Experimental results

composition, source, unit cell
"In (I4/mmm, In type, face-centred tetragonal cell, four atoms)", measured, "a = 4.6 Å, c = 4.95 Å"
"Cs2Ca2(SO4)3 (P213, langbeinite)", measured, a = 10.724 Å